Laboratory data

CuCrO4 (Cmcm, shorter of two distances, for Cr-O) by measurement -> bond length 1.7 Å
Cs2(UO2)Cl4 (mean of 8 Cl, for Cs-Cl) by measurement -> bond length 3.6 Å
Fe2.7Mn0.3C (Pnma, cementite, shortest of several C-Fe distances, for C-Fe) by measurement -> bond length 2 Å
GdBa2Cu3O7 (Pmmm, orthorhombic, Cu(1)-O(1) bond, for Cu-O) by measurement -> bond length 1.8 Å
TeI3AsF6 (mean over AsF6 octahedron, for As-F) by measurement -> bond length 1.7 Å
MoO2 (distorted rutile, short distance of alternating Mo-Mo chain, for Mo-Mo) by measurement -> bond length 2.5 Å
Pr (P63/mmc, double hcp, shorter of two near-neighbour distances, for Pr-Pr, 298 K) by measurement -> bond length 3.6 Å
(NH4)2Cu(H2O)6(SO4)2 (to H2O, longest pair of distorted octahedron, for Cu-O) by measurement -> bond length 2.2 Å
Sm2Si2O7 (P41, low-temperature form, shortest of 16 Si-O distances, for Si-O) by measurement -> bond length 1.6 Å
Al2O3 (α, mean metal-oxygen distance in coordination shell, for Al-O) by measurement -> bond length 1.9 Å
CeC2 (I4/mmm, CaC2 type, for Ce-C, 5 K) by measurement -> bond length 2.6 Å
CuSO4(H2O)5 (water 4, H1, for O-H) by measurement -> bond length 0.96 Å
LuBr3 (for Lu-Br) by measurement -> bond length 2.8 Å
Hg6O2HCl3 (eglestonite, for Hg-O) by measurement -> bond length 2.2 Å
Cs2W6Cl8Br6 (terminal Br, for W-Br) by measurement -> bond length 2.6 Å
TiS (hP4, shortest Ti-Ti distance, for Ti-Ti) by measurement -> bond length 3.2 Å